Experimental results

Researchers measured Cu2HgGeS4 (congruent) and found that its melting point is 936 °C.

Researchers measured Be2B and found that its melting point is 1520 °C.